{"formula": "(ZrO2)0.97(Y2O3)0.03 (P42/nmc, ceramic, tetragonal, 1 kg load, sintered at 1450 C)", "source": "experimental", "Vickers hardness [GPa]": 12}
{"formula": "MoSi2 (polycrystal, as-received, load 500 mN)", "source": "experimental", "Vickers hardness [GPa]": 13.34}